Experimental results

Q: What unit cell has been measured for Nb2SnTa (Pm-3n, A15)?
A: a = 5.29 Å.

Q: What unit cell has been measured for Cu6MoSnS8 (hemusite, cubic)?
A: a = 10.82 Å.

Task: give the experimental result for LiGa (Fd-3m, NaTl type, 300 K).
Answer: unit cell a = 6.2 Å

Q: What unit cell has been measured for CaHo2S4 (orthorhombic)?
A: a = 12.9 Å, b = 13.04 Å, c = 3.86 Å.

Q: What unit cell has been measured for NH4SH (B25)?
A: a = 6.02 Å, c = 4.02 Å.

Q: What unit cell has been measured for SrSnO3 (perovskite, perovskite cell with doubled a)?
A: a = 8.07 Å.

Task: give the experimental result for SnS (herzenbergite, GeS type, 298 K).
Answer: unit cell a = 4.33 Å, b = 11.19 Å, c = 3.98 Å

Q: What unit cell has been measured for KAlSi3O8 (low microcline)?
A: a = 8.59 Å.

Task: give the experimental result for Ca3Cr2(SiO4)3 (Ia-3d, garnet).
Answer: unit cell a = 12.05 Å

Q: What unit cell has been measured for Al2SiO5 (kyanite)?
A: a = 7.12 Å, b = 7.85 Å, c = 5.57 Å.

Task: give the experimental result for SrSe (Fm-3m, rock salt).
Answer: unit cell a = 6.25 Å

Task: give the experimental result for Br (base-centred orthorhombic).
Answer: unit cell a = 4.49 Å, b = 6.68 Å, c = 8.74 Å

Task: give the experimental result for Er4C2I6 (293 K).
Answer: unit cell a = 13.55 Å, b = 14.21 Å, c = 8.55 Å

Q: What unit cell has been measured for Ca3(PO4)2 (trigonal)?
A: a = 10.42 Å, c = 37.38 Å.

Task: give the experimental result for CoI2 (P-3m1, CdI2 type).
Answer: unit cell a = 3.96 Å, c = 6.65 Å

Task: give the experimental result for BaAl2Si2O8 (P6/mmm, high-hexagonal, 723 K).
Answer: unit cell a = 5.31 Å, c = 7.81 Å

Task: give the experimental result for NiWO4 (MgWO4 type).
Answer: unit cell b = 5.66 Å, c = 4.93 Å

Task: give the experimental result for MoSe2 (3R).
Answer: unit cell a = 3.29 Å, c = 19.39 Å

Q: What unit cell has been measured for Ni50Mn30Ga20 (7M (14M) martensite, 298 K)?
A: a = 4.22 Å, b = 5.6 Å.

Q: What unit cell has been measured for CeAu0.6Ga3.4 (I4/mmm, Al4Ba type)?
A: a = 4.35 Å, c = 10.59 Å.

Task: give the experimental result for Pu2O3 (β (A), La2O3 type hexagonal).
Answer: unit cell a = 3.84 Å, c = 5.96 Å

Q: What unit cell has been measured for ErCr3S6 (orthorhombic)?
A: a = 12.73 Å.

Q: What unit cell has been measured for BaZnO2 (P3121, hexagonal, distorted low-quartz type)?
A: a = 5.93 Å.

Task: give the experimental result for SrNdCrO4 (I4/mmm, K2NiF4 type).
Answer: unit cell a = 3.84 Å, c = 12.34 Å

Q: What unit cell has been measured for CsIO3 (cubic perovskite, doubled cell)?
A: a = 9.32 Å.

Q: What unit cell has been measured for MgAl2O4 (Fd-3m, spinel, hydrothermal sample)?
A: a = 8.07 Å.

Task: give the experimental result for Na2Co(B3P2O11(OH))(H2O)0.67 (hexagonal).
Answer: unit cell a = 11.76 Å, c = 12.1 Å

Task: give the experimental result for Cu5ErS4 (hexagonal Cu5RTe4 type).
Answer: unit cell a = 11.63 Å, c = 6.44 Å

Q: What unit cell has been measured for Mg0.25Mn0.75Fe2O4 (quenched from 1400 C)?
A: a = 8.48 Å.

Q: What unit cell has been measured for NH4Cl (CsCl type, 291 K)?
A: a = 3.87 Å.

Q: What unit cell has been measured for HfN (film, reactively evaporated on stainless steel at 550 C, 0.18 Pa)?
A: a = 4.53 Å.

Task: give the experimental result for Dy (α', orthorhombic, α'Dy type, low-temperature phase, below room temperature).
Answer: unit cell a = 3.6 Å, b = 6.18 Å, c = 5.68 Å